Values from experiment

Fe (Im-3m, β (bcc, paramagnetic), 1173 K) | measured | unit cell a = 2.895 Å
LaBi (rock-salt) | measured | unit cell a = 6.58 Å
Nb3Au0.3Rh0.7 (Pm-3n, polycrystal, W3O type (cP8)) | measured | unit cell a = 5.157 Å
Nb0.9011H0.0989 (α-bcc, cooled from 800 C) | measured | unit cell a = 3.327 Å
K2CoF4 (tetragonal) | measured | unit cell a = 4.074 Å, c = 13.085 Å
Ag3AsS3 (proustite) | measured | unit cell a = 10.816 Å, c = 8.695 Å
AlSr2Ca4Cu5O13 (tetragonal, oxygen content 13+delta) | measured | unit cell a = 3.845 Å, c = 20.87 Å
Fe2O3 (R-3c, powder, hematite, natural sample) | measured | unit cell c = 13.75 Å
Tl0.5Bi0.5Sr2CuO5 (P4/mmm, ceramic, tetragonal, quenched from 850 C, oxygen content 5±δ) | measured | unit cell a = 3.747 Å, c = 9.052 Å
CaTiO3 (GdFeO3-type perovskite, ambient conditions) | measured | unit cell a = 5.378 Å, b = 5.442 Å, c = 7.64 Å
KCl (diffraction calibration standard) | measured | unit cell a = 6.293 Å
ZnO (P63mc, wurtzite) | measured | unit cell a = 3.242 Å, c = 5.188 Å
Ni3P (Fe3P type) | measured | unit cell a = 8.94 Å, c = 4.4 Å
KMnBP2O8(H2O)3 (hexagonal) | measured | unit cell c = 16.139 Å
PuP (Fm-3m, NaCl type) | measured | unit cell a = 5.659 Å
La2CuO4 (orthorhombic, distorted K2NiF4 type, reported as Abma, a < b) | measured | unit cell b = 5.409 Å
V (Im-3m, bcc) | measured | unit cell a = 3.033 Å
LiF (298 K) | measured | unit cell a = 4.03 Å
Pd2In3 (P-3m1, D5_13) | measured | unit cell a = 4.535 Å, c = 5.512 Å
LiNi0.8Co0.1Mn0.1O2 (R-3m, powder, α-NaFeO2 type, 107% Li added in synthesis, trace Li2CO3) | measured | unit cell a = 2.871 Å, c = 14.198 Å
UGaRh (P-62m, Fe2P type) | measured | unit cell c = 3.945 Å
NbO2 (tetragonal, subcell; superstructure c is 2 times larger) | measured | unit cell c = 2.988 Å
FeTe2 (ε, oP6) | measured | unit cell a = 5.26 Å
TiC0.55 | measured | unit cell a = 4.283 Å